Experimental results

Experiments find that Pd has a thermal conductivity of 72.2 W/(m K).

Experiments find that Co (α, hcp, 293 K) has a thermal conductivity of 101 W/(m K).

Experiments find that SiC (ceramic, alpha, sintered, about 97% dense, 298 K) has a thermal conductivity of 126 W/(m K).

Experiment gives NbC (cubic face-centered) a thermal conductivity of 18.4 W/(m K).